Researchers measured CdTe (at 23350 nm, r41, unclamped) and found that its Pockels coefficient is 5.47 pm/V.

Researchers measured ZnTe (at 10600 nm, cubic (-43m), r41) and found that its Pockels coefficient is 3.9 pm/V.

Researchers measured Ca3(VO4)2 (R3c, II, trigonal, r24) and found that its Pockels coefficient is -1.1 pm/V.

When KH2PO4 (point group -42m, r41, unclamped) is measured, the Pockels coefficient is 8.6 pm/V.